Reported measurements

formula, source, Knoop hardness [GPa]
Al2O3, experimental, 20.6
Ge, experimental, 8.3
"C (Fd-3m, diamond, approximate, varies with orientation, microstructure and purity)", experimental, 78.5
"Al2O3 (R-3c, corundum)", experimental, 21
"SiC (ceramic, densified with 0.5 wt% B4C and 2 wt% C, mostly 6H with some 15R, 298 K)", experimental, 20.8
"B4.3C (HK0.1, surface perpendicular to c, 298 K)", experimental, 36.7